Reported measurements

When Li0.89PbVS3 (monoclinic) is measured, the unit cell is a = 5.72 Å, b = 5.74 Å, c = 23.9 Å.
Researchers measured BaZn13 (NaZn13 type) and found that its unit cell is a = 12.33 Å.
Researchers measured TbAs (Fm-3m, NaCl type) and found that its unit cell is a = 5.824 Å.
When TaC0.984 (γ, 978 K) is measured, the unit cell is a = 4.474 Å.